CuLa3GeS7
Bandgap: 2.57 eV

GePt
Bandgap: 0 eV